{"formula": "SiC (ceramic, armour-grade tile, density 3.152 g/cm3)", "source": "experimental", "Vickers hardness [GPa]": 22.7}
{"formula": "Pb0.390Si0.610O1.610 (amorphous, quenched PbO-SiO2 glass, 20 g load)", "source": "experimental", "Vickers hardness [GPa]": 2.27}
{"formula": "Mo", "source": "experimental", "Vickers hardness [GPa]": 2.3}
{"formula": "AlAs (F-43m, zincblende)", "source": "experimental", "Vickers hardness [GPa]": 5}
{"formula": "Ti3Si0.5Ge0.5C2 (polycrystal)", "source": "experimental", "Vickers hardness [GPa]": 2.5}
{"formula": "WB", "source": "experimental", "Vickers hardness [GPa]": 35}
{"formula": "SiC (ceramic, α, solid-state sintered, load over projected area)", "source": "experimental", "Vickers hardness [GPa]": 29.1}
{"formula": "LaB6 (polycrystal, approximate, load 0.196 to 0.392 N)", "source": "experimental", "Vickers hardness [GPa]": 36.3}
{"formula": "TiC (cubic)", "source": "experimental", "Vickers hardness [GPa]": 30}
{"formula": "BAs", "source": "experimental", "Vickers hardness [GPa]": 22}
{"formula": "Si3N4 (P63/m, β)", "source": "experimental", "Vickers hardness [GPa]": 12.7}
{"formula": "V4C3 (298 K)", "source": "experimental", "Vickers hardness [GPa]": 25}
{"formula": "Si ((111) face, load 50 gf, 298 K)", "source": "experimental", "Vickers hardness [GPa]": 10.8}
{"formula": "Hf2SnC (polycrystal, 211 MAX phase, load 10 N)", "source": "experimental", "Vickers hardness [GPa]": 3.8}
{"formula": "Ti (HV5, 99.96% purity, after 10 dilatometer heating cycles)", "source": "experimental", "Vickers hardness [GPa]": 1.589}
{"formula": "Nb2SnC (polycrystal, 92-94 vol% single-phase, fully dense)", "source": "experimental", "Vickers hardness [GPa]": 3.8}